- I2: heat of fusion (experimental) 15.28 kJ/mol
- V2O5: heat of fusion (experimental) 65 kJ/mol
- AuZn: heat of fusion (experimental) 25.2 kJ/mol
- LiF: heat of fusion (experimental) 27.1 kJ/mol
- ThCl4 (tetragonal): heat of fusion (experimental) 61.5 kJ/mol
- Ta: heat of fusion (experimental) 35 kJ/mol
- Xe (solid): heat of fusion (experimental) 2.27 kJ/mol
- SbBr3 (orthorhombic): heat of fusion (experimental) 14.6 kJ/mol
- SnS (I): heat of fusion (experimental) 31.59 kJ/mol
- SbI3: heat of fusion (experimental) 22.7 kJ/mol
- CsIO3: heat of fusion (experimental) 13.01 kJ/mol
- MgSO4: heat of fusion (experimental) 14.6 kJ/mol